Measured properties

Measurements on GaN (P63mc, wurtzite, at band edge) yield an electron mass of 0.2 m_e.
By experiment, one obtains for ZnS (P63mc, wurtzite, transverse) an electron mass of 0.28 m_e.
By experiment, one obtains for TlS an electron mass of 0.07 m_e.
By experiment, one obtains for CdSb (lightly doped, 300 K) an electron mass of 0.16 m_e.
Measurements on GaAs (band-edge mass, conduction band minimum, 28 K) yield an electron mass of 0.0667 m_e.
By experiment, one obtains for InP (F-43m, zincblende) an electron mass of 0.078 m_e.
Measurements on PbSe (Fm-3m, NaCl type, type of average not stated; anisotropy 2, 4 K) yield an electron mass of 0.047 m_e.
Measurements on Ba8Cu4.98Si5.88Ge34.76Sn0.18 (Pm-3n, polycrystal, 1.2e+20 carriers per cm³, type-I clathrate, n-type, derived from transport measurements, 300 K) yield an electron mass of 1.54 m_e.